Laboratory data

- KNbO3 (Amm2, orthorhombic): density (experimental) 4.621 g/cm³
- In (293 K): density (experimental) 7.31 g/cm³
- Y3Fe5O12 (garnet): density (experimental) 5.172 g/cm³
- MgB2 (P6/mmm): density (experimental) 2.6 g/cm³
- SiO2 (amorphous, film, LPCVD from SiCl2H2 + N2O at 900 C): density (experimental) 2.2 g/cm³
- Cu2HgSnTe4 (tetragonal, directly measured density): density (experimental) 6.66 g/cm³
- Rh2Si: density (experimental) 9.9 g/cm³
- Ag3.2Hg2.4SiSe6 (δ, cubic): density (experimental) 7.1479 g/cm³
- CaCO3 (powder, chalk pigment): density (experimental) 2.7 g/cm³
- Ce2C3 (body-centred cubic): density (experimental) 6.969 g/cm³
- Ni0.758Fe0.219Mo0.023 (75.5Ni-20.8Fe-3.7Mo by weight, slowly cooled): density (experimental) 8.72 g/cm³
- UO4(H2O)2 (Immm, metastudtite, calculated from X-ray cell): density (experimental) 4.67 g/cm³
- K3CoF6 (Fm-3m, cubic): density (experimental) 3.11 g/cm³
- TaC (fcc): density (experimental) 14.48 g/cm³
- TiC (face-centred cubic, 298 K): density (experimental) 4.93 g/cm³
- Ti2O3F (P42/mnm, rutile, X-ray density): density (experimental) 4.26 g/cm³
- NaClO4 (Cmcm, orthorhombic): density (experimental) 2.5 g/cm³
- Ca12Al14O33 (cubic): density (experimental) 2.69 g/cm³
- Mg5(CO3)4(OH)2(H2O)4 (P21/c, hydromagnesite, measured specific gravity): density (experimental) 2.24 g/cm³
- Co(ClO3)2(H2O)6 (cubic): density (experimental) 1.92 g/cm³
- C (P63/mmc, graphite, specific gravity of mineral): density (experimental) 2.25 g/cm³
- Mg(PO3OH)(H2O)7 (C2/c, phosphorrösslerite, calculated from X-ray cell): density (experimental) 1.741 g/cm³
- Ca(UO2)3(CO3)4(H2O)3 (fontanite, calculated from cell): density (experimental) 4.19 g/cm³
- B2S3 (P21/c, monoclinic): density (experimental) 1.93 g/cm³